Laboratory data

compound, source, thermal conductivity [W/(m K)]
"LiYF4 (along c, 202 K)", experimental, 11.7
Au (298 K), experimental, 314
"Cu (oxygen free, 99.9% pure, 293 K)", experimental, 407
HfC (1473 K), experimental, 25
"Ge (approximate maximum, natural isotope mixture, 20 K)", experimental, 1000
Al (373 K), experimental, 216
"TiO2 (tetragonal, along c, 298 K)", experimental, 13
Cu (273 K), experimental, 420
Fe2SiO4 (673 K), experimental, 2.5
"PbTe (polycrystal, 1.5e+18 carriers per cm³, total, p-type, undoped, spark plasma sintered, 100 nm to 1 um grains, 95% dense, 298 K)", experimental, 2.5
"Pt0.9Ir0.1 (approximate; composition converted from weight percent, 373 K)", experimental, 31.4
SiC, experimental, 90
Sb (673 K), experimental, 17.2
"Pb0.97Ga0.03Te (lattice part, electronic part subtracted, 298 K)", experimental, 1.63
"CaMg(CO3)2 (R-3, dolomite, average over directions)", experimental, 5.51
"Al2O3 (ceramic, α, commercial sintered ceramic, 99.7% purity, 295 K)", experimental, 26
"Ba8Ga16Sn30 (clathrate-VIII, 150 K)", experimental, 1.1
"BeO (99.5% dense, 1273 K)", experimental, 28.5
"LiYF4 (along a, 152 K)", experimental, 12.4
W (873 K), experimental, 113
"Bi2Te3 (heavily doped thermoelectric material, total conductivity, 400 K)", experimental, 1.63
"Ba8Ga16Sn30 (clathrate-VIII, p-type, 298 K)", experimental, 0.7
"Cd (polycrystal, redistilled, cast, 103 K)", experimental, 100.6
Ag (300 K), experimental, 422.58